Experimental results

compound, source, unit cell
"Mg0.25Mn1.75Sn0.875Ge0.125O4 (Fd-3m, spinel)", lab-measured, a = 8.81 Å
"Ca5(PO4)3Cl (chlorapatite, monoclinic)", lab-measured, "b = 6.785 Å, c = 9.605 Å"
"Co0.4Mg1.6SnO4 (Fd-3m, spinel)", lab-measured, a = 8.64 Å
"Pd2Si (P-62m, Fe2P type (C22), Pd-rich limit)", lab-measured, c = 3.433 Å